Values from experiment

| formula | formation enthalpy [kJ/mol], experimental |
|---|---|
| KNH2 | -130 |
| HfC (cubic, 298 K) | -225.9 |
| TiBr2 (CdI2 type) | -397 |
| TiNi (298 K) | -67 |